Reported measurements

In the laboratory, POBr3 (90 to 194 K) shows a volume thermal expansion coefficient of 240 10⁻⁶/K.

According to lab measurements, Ag (three times linear coefficient) has a volume thermal expansion coefficient of 57 10⁻⁶/K.

In the laboratory, OsO2 (P42/mnm, rutile, 683 K) shows a volume thermal expansion coefficient of 38.9 10⁻⁶/K.

According to lab measurements, K2SO4 (mean over range, 78 to 195 K) has a volume thermal expansion coefficient of 70 10⁻⁶/K.

According to lab measurements, NaAlSi2O6 (jadeite, 1073 K) has a volume thermal expansion coefficient of 38 10⁻⁶/K.

According to lab measurements, Mg10Si3O14(OH)4 (superhydrous phase B, 300 to 773 K) has a volume thermal expansion coefficient of 37.6 10⁻⁶/K.

In the laboratory, Fe0.3Mg1.7SiO4 (olivine, 1073 K) shows a volume thermal expansion coefficient of 39 10⁻⁶/K.

In the laboratory, Al shows a volume thermal expansion coefficient of 76.5 10⁻⁶/K.